Values from experiment

According to lab measurements, LiNbO3 (effective, proton exchange in benzoic acid, for H, along c) has an activation energy of diffusion of 0.974 eV.
In the laboratory, NiCr2O4 (for Cr) shows an activation energy of diffusion of 3.1 eV.
In the laboratory, Nb (up to 300 °C, for C) shows an activation energy of diffusion of 1.444 eV.
In the laboratory, Si (intrinsic, isoconcentration experiment, for As) shows an activation energy of diffusion of 4.2 eV.
According to lab measurements, Si (for B) has an activation energy of diffusion of 3.19 eV.
According to lab measurements, NaCl (for Au) has an activation energy of diffusion of 1.0599 eV.
According to lab measurements, GaAs (for Si, 1123 to 1323 K) has an activation energy of diffusion of 2.5 eV.
In the laboratory, InAs (for Te, 873 to 1173 K) shows an activation energy of diffusion of 1.28 eV.